Values from experiment

| compound | refractive index, measured |
|---|---|
| Si (near infrared) | 3.4 |
| Mg9(SiO4)4F2 (at 589 nm, clinohumite, greatest principal value) | 1.7 |
| InSb (long-wavelength electronic limit) | 4 |
| Ca10(PO4)6ClF (at 589 nm, in the basal plane) | 1.6 |
| Ca6Si3O11(OH)2 (P-1, at 589 nm, dellaite, sample with 2V below 30 deg, greatest principal value) | 1.7 |
| Al2Si4O10(OH)2 (at 589 nm, pyrophyllite, least principal value) | 1.5 |
| Hg2Cl2 (at 589 nm, calomel, greatest principal value) | 2.7 |
| Ta (at 622 nm, bulk) | 2.1 |
| Cd3(SO4)3(H2O)8 (C2/c, at 589 nm, H4_20) | 1.6 |
| KHCO3 (P21/c, at 589 nm, monoclinic, greatest principal value) | 1.6 |
| LuAlO3 (at 365 nm, Ce-activated) | 1.9 |
| HgS (at 633 nm, α, in the basal plane) | 2.9 |
| Nd2O3 (film, at 2000 nm, coating material, approximate wavelength (near infrared)) | 1.9 |
| Na6CO3(SO4)2 (at 589 nm, burkeite, middle principal value) | 1.5 |
| CuSO4 (at 589 nm, orthorhombic, middle principal value) | 1.7 |
| (ZrO2)9(Y2O3) (at 589 nm, cubic zirconia, varies slightly with composition) | 2.2 |